Reported measurements

- Pb7Sb8S19 (heteromorphite, monoclinic): unit cell (experimental) c = 21.22 Å
- Zr0.61Rh0.285O0.105 (Fd-3m, E9_3): unit cell (experimental) a = 12.408 Å
- Al6Si2O13 (mullite): unit cell (experimental) a = 7.54 Å, b = 7.693 Å, c = 2.89 Å
- ZrRh3 (Pm-3m, Cu3Au-type, rhodium-rich end of homogeneity range): unit cell (experimental) a = 3.887 Å
- AsS (realgar, monoclinic, 298 K): unit cell (experimental) a = 9.29 Å, b = 13.53 Å, c = 6.57 Å
- Y(CO3)F (P-62c, bastnäsite): unit cell (experimental) c = 9.48 Å
- Zn4V2O9: unit cell (experimental) a = 10.488 Å, b = 8.198 Å, c = 9.682 Å
- IrB1.15 (tetragonal): unit cell (experimental) a = 2.81 Å, c = 10.26 Å
- Pb27Al1.6Mn0.4(Si6O15)2(SO4)2O10(OH)24 (hexagonal): unit cell (experimental) a = 9.203 Å, c = 25.72 Å
- Ag2Te (β, cubic): unit cell (experimental) a = 6.58 Å
- NaYS2 (R-3m, α-NaFeO2 type): unit cell (experimental) a = 3.968 Å, c = 19.89 Å
- Cd(OH)2 (P-3m1, brucite type): unit cell (experimental) a = 3.499 Å